compound, source, zone-centre LO phonon [THz]
InP (298 K), lab-measured, 10.45
C, lab-measured, 39.96
"Sn (Fd-3m, gray)", lab-measured, 6
"CdTe (F-43m, zinc blende, enriched in 114Cd, 300 K)", lab-measured, 5.08